FeTe2 (orthorhombic) | experimental | unit cell a = 3.85 Å, c = 6.26 Å
K2PbIGa7S12 (orthorhombic) | experimental | unit cell a = 7.243 Å, b = 10.612 Å, c = 14.662 Å
SiC (α, hexagonal cell, common to polytypes) | experimental | unit cell a = 3.078 Å
VCl2 (P-3m1, CdI2 type, 298 K) | experimental | unit cell a = 3.6 Å, c = 5.84 Å